When H2O (polycrystal, ice) is measured, the transverse speed of sound is 1.91 km/s.
Researchers measured SiC (ceramic, sintered, 773 K) and found that its transverse speed of sound is 7.45 km/s.
Researchers measured SrMoO4 (Hill average from single-crystal elastic constants, 298 K) and found that its transverse speed of sound is 2.83 km/s.
When AlSb (F-43m, zincblende, along [100]) is measured, the transverse speed of sound is 3.09 km/s.
When Sn is measured, the transverse speed of sound is 1.61 km/s.
When GaAs (polarized along [1-10], along [110], 293 K) is measured, the transverse speed of sound is 2.47 km/s.
Researchers measured W (298 K) and found that its transverse speed of sound is 2.86 km/s.
When PbI2 (P-3m1, CdI2 type, Hill average of single-crystal elastic constants, 298 K) is measured, the transverse speed of sound is 1.03 km/s.